Values from experiment

Q: What activation energy of diffusion has been measured for CoTi (interdiffusion, 46-50 at% Ti, for Co-Ti, 1173 to 1413 K)?
A: 173.3 kJ/mol.

Q: What activation energy of diffusion has been measured for Cu (for H, 470 to 1200 K)?
A: 37.4 kJ/mol.

Q: What activation energy of diffusion has been measured for Pt (dilute, for Al)?
A: 193 kJ/mol.

Task: give the experimental result for Cu (for Cd, 1043 to 1343 K).
Answer: activation energy of diffusion 194.64 kJ/mol

Q: What activation energy of diffusion has been measured for Te (for Hg, 543 to 713 K)?
A: 78.2 kJ/mol.

Task: give the experimental result for Zr (Im-3m, β (bcc), for O).
Answer: activation energy of diffusion 118 kJ/mol

Q: What activation energy of diffusion has been measured for Au (for Fe, 974 to 1221 K)?
A: 174.2 kJ/mol.

Q: What activation energy of diffusion has been measured for NaCl (for Au, 823 to 973 K)?
A: 106.3 kJ/mol.

Q: What activation energy of diffusion has been measured for Co (for Mn, 1133 to 1378 K)?
A: 232 kJ/mol.

Task: give the experimental result for Cd (self-diffusion, for Cd).
Answer: activation energy of diffusion 76.4 kJ/mol

Q: What activation energy of diffusion has been measured for Fe (Im-3m, α (bcc), for P, 1133 to 1173 K)?
A: 230 kJ/mol.

Q: What activation energy of diffusion has been measured for Fe (Im-3m, α (bcc), least-squares fit to several α-Fe data sets, Curie region excluded, for Fe)?
A: 244.8 kJ/mol.

Q: What activation energy of diffusion has been measured for Si (for Si)?
A: 477 kJ/mol.

Task: give the experimental result for Al0.506Ni0.494 (polycrystal, for Co, 1323 to 1623 K).
Answer: activation energy of diffusion 219.8 kJ/mol

Task: give the experimental result for Fe (Fm-3m, polycrystal, γ, for Pd, 1373 to 1573 K).
Answer: activation energy of diffusion 280.9 kJ/mol

Task: give the experimental result for Fe (α, for H).
Answer: activation energy of diffusion 8.2 kJ/mol

Task: give the experimental result for Al2O3 (R-3c, polycrystal, α, for Al, 1473 to 1973 K).
Answer: activation energy of diffusion 577 kJ/mol

Q: What activation energy of diffusion has been measured for Fe (for H, 350 K)?
A: 7.6 kJ/mol.

Task: give the experimental result for Zn0.9965Ag0.0035 (for Ag, in the basal plane, 593 to 688 K).
Answer: activation energy of diffusion 115.8 kJ/mol

Q: What activation energy of diffusion has been measured for Ni (Fm-3m, fcc, for D)?
A: 38.5 kJ/mol.

Task: give the experimental result for Cu0.795Zn0.205 (polycrystal, for Zn, 1021 to 1213 K).
Answer: activation energy of diffusion 176.7 kJ/mol

Task: give the experimental result for Fe (Fm-3m, fcc (gamma), for Mn).
Answer: activation energy of diffusion 282 kJ/mol

Task: give the experimental result for InSb (for Zn, 620 to 770 K).
Answer: activation energy of diffusion 222 kJ/mol

Task: give the experimental result for SiO2 (α quartz, H-D exchange with H2O at 2.5 MPa, for H, along c, 673 to 893 K).
Answer: activation energy of diffusion 79.5 kJ/mol

Q: What activation energy of diffusion has been measured for Fe (for Ni, 1203 to 1323 K)?
A: 280.5 kJ/mol.

Q: What activation energy of diffusion has been measured for Fe (Im-3m, α, paramagnetic, for Sb, 1040 to 1173 K)?
A: 270 kJ/mol.

Q: What activation energy of diffusion has been measured for Ni (fcc, approximate value, for Ni)?
A: 280 kJ/mol.

Q: What activation energy of diffusion has been measured for Ti (polycrystal, α, for Fe, 973 to 1123 K)?
A: 110.5 kJ/mol.

Q: What activation energy of diffusion has been measured for Mg2SiO4 (forsterite, for Fe, along c, 1398 to 1573 K)?
A: 257 kJ/mol.

Q: What activation energy of diffusion has been measured for Mo (for S, 2493 to 2743 K)?
A: 422.8 kJ/mol.

Q: What activation energy of diffusion has been measured for Ag (for Ti, 1051 to 1220 K)?
A: 198 kJ/mol.

Task: give the experimental result for ZrO2 (for O, 723 to 1223 K).
Answer: activation energy of diffusion 220.9 kJ/mol